| composition | unit cell, experimental |
|---|---|
| TmTe | a = 6.36 Å |
| Ca2Al(Si3AlO10)(OH)2 (orthoprehnite, P2cm setting) | a = 4.626 Å, b = 5.482 Å, c = 18.483 Å |
| Tl2Ru2O6.5 (Fd-3m, pyrochlore, oxygen-deficient, composition approximate, 298 K) | a = 10.202 Å |
| FeSb2 (marcasite) | a = 5.82 Å, b = 6.52 Å, c = 3.19 Å |